By experiment, one obtains for Zn a mean surface energy of 0.8 J/m².

By experiment, one obtains for Cu0.9922Sb0.0078 (1223 K) a mean surface energy of 0.9 J/m².

Measurements on Cu0.6Au0.4 (1123 K) yield a mean surface energy of 0.93 J/m².

Measurements on Nb (solid at melting point) yield a mean surface energy of 2.26 J/m².